Some typical values of the band gap are 0 eV for CeRh₂, 0 eV for CeIrSi₃, 0 eV for CeZn, 1.2 eV for Ce₂Te₃, 2.56 eV for Ce₆Si₄S₁₇ and 0 eV for CeCu₃Al₂.